Reported measurements

According to lab measurements, Mn0.9Zn0.5Fe1.6O4 (film, spinel, 298 K) has a unit cell of a = 8.42 Å.
According to lab measurements, Rb2Zn(H2O)6(SO4)2 has a unit cell of a = 9.18 Å, b = 12.44 Å, c = 6.24 Å.
According to lab measurements, SnSe (orthorhombic, 298 K) has a unit cell of a = 11.5 Å, b = 4.15 Å, c = 4.45 Å.
In the laboratory, ZnO (P63mc, film, wurtzite, undoped) shows a unit cell of a = 3.24 Å, c = 5.21 Å.
In the laboratory, Nd(Mg0.5Ti0.5)O3 (perovskite) shows a unit cell of a = 3.9 Å.
In the laboratory, Ti5P3 (P63/mcm, Mn5Si3 type) shows a unit cell of c = 5.09 Å.
According to lab measurements, TaN (ε, hexagonal B35, 298 K) has a unit cell of a = 5.19 Å, c = 2.91 Å.
According to lab measurements, CuAgSe (eucairite, full orthorhombic cell, fivefold superstructure along b) has a unit cell of b = 20.35 Å.
In the laboratory, CdSnAs2 (I-42d, chalcopyrite) shows a unit cell of a = 6.09 Å.
According to lab measurements, NaMg19Al12(OH)54(CO3)6.5(SO4)4(H2O)28 (R-3m, motukoreaite) has a unit cell of a = 9.17 Å, c = 33.51 Å.
According to lab measurements, Cs3SiF7 (P4/mbm, K3SiF7 type) has a unit cell of a = 8.31 Å, c = 6.17 Å.
In the laboratory, Cs2Co3(H2O)2B4P6O24(OH)2 shows a unit cell of a = 9.55 Å, b = 12.32 Å, c = 20.11 Å.
According to lab measurements, NaTiS2 (R-3m, α-NaFeO2 type, hexagonal axes) has a unit cell of c = 20.6 Å.
In the laboratory, Fe2.2C (P63/mmc, ε') shows a unit cell of a = 2.75 Å, c = 4.34 Å.
In the laboratory, BaSiO3 (orthorhombic) shows a unit cell of a = 4.58 Å.
In the laboratory, CuB(OH)4Cl (P4/n, bandylite) shows a unit cell of a = 6.14 Å, c = 5.58 Å.
In the laboratory, Zn2TiO4 (Fd-3m, spinel) shows a unit cell of a = 8.47 Å.
In the laboratory, Pb2O3 (monoclinic) shows a unit cell of a = 7.05 Å, b = 5.62 Å.
According to lab measurements, Li0.1V2O5 (composition approximate, x about 0.1) has a unit cell of b = 3.56 Å, c = 4.39 Å.
According to lab measurements, Pt3Ge (monoclinic) has a unit cell of a = 7.93 Å, b = 7.77 Å, c = 5.52 Å.
In the laboratory, TiSi2 (C54) shows a unit cell of a = 8.23 Å.
In the laboratory, DyBa2Cu3O6.24 (tetragonal, annealed in vacuum) shows a unit cell of a = 3.87 Å, c = 11.78 Å.
According to lab measurements, Si (Fd-3m, diamond, high purity, 298 K) has a unit cell of a = 5.43 Å.
According to lab measurements, SiO2 (RUB-10 (RUT), porosil framework, may contain organic template) has a unit cell of a = 13.1 Å, b = 12.9 Å, c = 12.4 Å.
According to lab measurements, Rh3Pb2S2 (rhombohedral) has a unit cell of a = 5.7 Å.
According to lab measurements, Hg3OCl (poyarkovite, monoclinic) has a unit cell of a = 18.82 Å, b = 9.02 Å, c = 16.79 Å.
In the laboratory, TiIr3 (Pm-3m, AuCu3 type) shows a unit cell of a = 3.85 Å.
In the laboratory, Tl4CrI6 (P4/mnc, powder, α, 293 K) shows a unit cell of a = 9.13 Å, c = 9.66 Å.
According to lab measurements, NiCl2(H2O)4 (tetragonal) has a unit cell of a = 6.62 Å, c = 13.23 Å.
In the laboratory, Mn3.84Cr0.16N0.96 (powder, perovskite type) shows a unit cell of a = 3.86 Å.
According to lab measurements, AgFe2S3 (sternbergite) has a unit cell of a = 6.63 Å, b = 11.6 Å, c = 12.68 Å.
According to lab measurements, LiTaSe2 has a unit cell of a = 3.48 Å.